Reported measurements

composition	birefringence (experimental)
ZnO (at 589 nm, zincite, natural crystal, 99.63% ZnO)	0.016
CaSiO3 (at 589 nm, wollastonite, gamma minus alpha)	0.014
Al2O3 (at 600 nm, sapphire)	0.0081
Al4Ta3O13(OH) (simpsonite)	0.058
SnO2 (P42/mnm, at 589 nm, cassiterite, mean value, natural mineral)	0.096
SiO2 (at 589 nm, tridymite)	0.003
MnWO4 (at 589 nm, huebnerite)	0.13
CuGaS2 (ne < no)	0.0057
SiO2 (quartz, approximate value)	0.009
SiO2 (quartz, approximate)	0.009
CaWO4 (at 589 nm, scheelite)	0.016
LiNbO3 (at 1500 nm)	0.0793
TiO2 (Pbca, at 589 nm, brookite)	0.14
SiO2 (low tridymite (γ-tridymite in the source's naming))	0.0021
NaAlSi3O8 (albite)	0.008
TiO2 (P42/mnm, at 589 nm, rutile)	0.29
LiFePO4 (at 589 nm, triphylite)	0.007
TiO2 (P42/mnm, rutile, mean value)	0.287
(MgSO4)2(Mg2B2O5)2(H2O)9 (at 589 nm, sulfoborite, mean birefringence)	0.017
Mn3O4 (at 589 nm, hausmannite, uniaxial negative)	0.31
Li2B4O7 (at 1014 nm)	0.055
ZrSiO4 (I41/amd, zircon, blue gem zircon)	0.059
Ca3Mg(SiO4)2 (at 589 nm, merwinite)	0.01
ZrSiO4 (at 589 nm, zircon (high))	0.059